Measurements on TaC (ceramic, pressed and sintered, 2673 K) yield a thermal conductivity of 38 W/(m K).
By experiment, one obtains for BeO (ceramic, commercial substrate, density 2.9 g/cm3) a thermal conductivity of 240 W/(m K).
By experiment, one obtains for LaS (approximate, 73 K) a thermal conductivity of 21 W/(m K).
By experiment, one obtains for YLiF4 (I41/a, tetragonal, doped with 1 at% Nd) a thermal conductivity of 6 W/(m K).
By experiment, one obtains for P (white (α-P4), 300 K) a thermal conductivity of 0.235 W/(m K).
By experiment, one obtains for Al2O3 (ceramic, 873 K) a thermal conductivity of 9.2 W/(m K).
Measurements on TaSi2 (298 K) yield a thermal conductivity of 21.8 W/(m K).
By experiment, one obtains for Ni (673 K) a thermal conductivity of 64 W/(m K).